Reported measurements

compound, source, refractive index
"KMnF3 (at 629 nm, cubic, 298 K)", measured, 1.4458